Zinc tantalate is a wide-gap material with a band gap of about 4.36 eV. The conduction band of zinc thioaluminate (ZnAl2S4) lies about 3.42 eV above its valence band.